Laboratory data

[measured] Gd (rounded value): Curie temperature = 300 K
[measured] MnSi (P213, film, B20, polycrystalline film on Si(100), flash-lamp annealed): Curie temperature = 43 K
[measured] Mn4N (fcc): Curie temperature = 738 K
[measured] UFe10Si2 (I4/mmm, ThMn12 type): Curie temperature = 643 K
[measured] Tm2V2O7 (Fd-3m, pyrochlore): Curie temperature = 74 K
[measured] SmFe4As12 (Im-3, filled skutterudite): Curie temperature = 39 K
[measured] RbNiF3: Curie temperature = 133 K
[measured] MnSb (P63/mmc, NiAs type): Curie temperature = 550 K
[measured] GdNi2 (polycrystal, cubic Laves phase): Curie temperature = 73.7 K
[measured] Fe1.4Ge0.3Cu1.3O4 (approximate): Curie temperature = 700 K
[measured] La0.7Sr0.3Mn0.95Ti0.05O3: Curie temperature = 307 K
[measured] La0.7Ca0.3MnO3 (approximate value): Curie temperature = 250 K
[measured] CuCrRhSe4: Curie temperature = 270 K
[measured] Cs0.5Rb0.5CoF3 (6H hexagonal perovskite): Curie temperature = 62 K
[measured] La0.8Ca0.2MnO3 (at 1610 Oe): Curie temperature = 181 K
[measured] ErRh4B4 (P42/nmc, CeCo4B4 type, approximate): Curie temperature = 0.93 K